SiB6 (298 to 773 K) was studied experimentally, and its linear thermal expansion coefficient equals 5.26 10⁻⁶/K.
MgTi2O5 (pseudobrookite, along c) was studied experimentally, and its linear thermal expansion coefficient equals 2 10⁻⁶/K.
As measured, MgF2 (P42/mnm, rutile, along c, 298 K) is found to have a linear thermal expansion coefficient of 13.6 10⁻⁶/K.
As measured, S (α) is found to have a linear thermal expansion coefficient of 64.1 10⁻⁶/K.
As measured, Ni (Fm-3m, cubic) is found to have a linear thermal expansion coefficient of 12.7 10⁻⁶/K.
MgO (ceramic, approximate) was studied experimentally, and its linear thermal expansion coefficient equals 12 10⁻⁶/K.
As measured, Al2O3 (along c) is found to have a linear thermal expansion coefficient of 8.5 10⁻⁶/K.
Si3N4 (ceramic, hot-pressed, 273 to 1273 K) was studied experimentally, and its linear thermal expansion coefficient equals 3.2 10⁻⁶/K.